Measured properties

According to lab measurements, GdMo6S8 (Chevrel phase) has a superconducting temperature of 1.1 K.
In the laboratory, Pb0.71Bi0.29 (film, ε, 29 wt% Bi) shows a superconducting temperature of 8.4 K.
In the laboratory, Y0.5Pr0.5Ba2Cu3O7 (ceramic, zero resistance, oxygen content 7-delta with delta at most 0.1, 16O) shows a superconducting temperature of 30.6 K.
According to lab measurements, Bi1.7Pb0.3Sr2CaCu2O8.054 (ceramic, orthorhombic, onset, sintered in N2) has a superconducting temperature of 82 K.